Experimental results

compound	thermal conductivity (measured) [W/(m K)]
AlN (P63mc, ceramic, wurtzite, 298 K)	123
Cu0.706Zn0.294 (673 K)	148
Ga2O3 (β, along [-201], 298 K)	13
Ta (bcc)	54